Reported measurements

Sr (enthalpy of atomisation at 298 K, 298 K) was studied experimentally, and its cohesive energy equals 39.5 kcal/mol.

Cs (heat of atomization, 300 K) was studied experimentally, and its cohesive energy equals 18.7 kcal/mol.

As measured, Eu is found to have a cohesive energy of 42.9 kcal/mol.

Ge (sublimation enthalpy to Ge atoms at 1150 K, 1150 K) was studied experimentally, and its cohesive energy equals 89 kcal/mol.

Mg (sublimation heat at 0 K, 0 K) was studied experimentally, and its cohesive energy equals 36 kcal/mol.

Rb (heat of sublimation, approximate) was studied experimentally, and its cohesive energy equals 19 kcal/mol.

Rb (heat of formation of gaseous atoms) was studied experimentally, and its cohesive energy equals 20 kcal/mol.

Si (atomization enthalpy at 298 K, 298 K) was studied experimentally, and its cohesive energy equals 108.9 kcal/mol.

As measured, W (bcc) is found to have a cohesive energy of 200 kcal/mol.

As measured, Fe (α, enthalpy of atomization at 298 K, 298.15 K) is found to have a cohesive energy of 99.5 kcal/mol.

PbCl2 (experimental atomization energy per formula unit) was studied experimentally, and its cohesive energy equals 191.2 kcal/mol.

As measured, Ag (heat of sublimation to atoms at 25 C, 298 K) is found to have a cohesive energy of 68.4 kcal/mol.